Reported measurements

- Al (chemical diffusion, 0.022 at.% Be, for Be, 773 to 908 K): diffusion prefactor D0 (measured) 126 cm²/s
- Fe2O3 (ceramic, hematite, in air, for Fe, 1223 to 1323 K): diffusion prefactor D0 (measured) 1300000 cm²/s
- Ge (for He, 1023 to 1173 K): diffusion prefactor D0 (measured) 0.0061 cm²/s
- Nb (for O, 423 to 623 K): diffusion prefactor D0 (measured) 0.0147 cm²/s